Laboratory data

According to lab measurements, RbFeCl3 (for Fe, 1.3 K) has a hyperfine field of 4.2 T.
According to lab measurements, Ca0.5La0.5FeO2.701 (powder, perovskite, octahedral Fe3+, S=5/2, 25% component, for Fe) has a hyperfine field of 50 T.
According to lab measurements, Y2Fe17 (R-3m, Th2Zn17 type, 9d site, for Fe, 77 K) has a hyperfine field of 30 T.
In the laboratory, Gd2Fe14B (site R2, for Gd, 4.2 K) shows a hyperfine field of 28 T.
According to lab measurements, FeF3 (low-temperature saturation value, for Fe) has a hyperfine field of 62 T.
According to lab measurements, Fe2O3 (R-3c, powder, α, hematite, for Fe, 298 K) has a hyperfine field of 50 T.
According to lab measurements, NpSb (for Np, 4.2 K) has a hyperfine field of 470 T.
According to lab measurements, FeCrO3 (R-3c, polycrystal, corundum, sextet component, for Fe, 300 K) has a hyperfine field of 50 T.
According to lab measurements, Fe2O3 (maghemite, octahedral B site, well crystallized, for Fe, 298 K) has a hyperfine field of 50 T.
In the laboratory, CoFe2O4 (powder, B (octahedral) site, 200-500 nm particles, for Fe, 298 K) shows a hyperfine field of 52 T.
In the laboratory, CeCo3.2Ni0.8B (6i site, for Co, 4.2 K) shows a hyperfine field of 3.2 T.
According to lab measurements, Fe (α, at dilute 111Cd impurity probe, field sign negative, for Cd, 298 K) has a hyperfine field of 38 T.